Measured properties

When Cr5Te6 is measured, the Curie temperature is 327 K.